Al (77.2 K) was studied experimentally, and its elastic constant C11 equals 122.24 GPa.
As measured, Al (200 K) is found to have an elastic constant C11 of 110.4 GPa.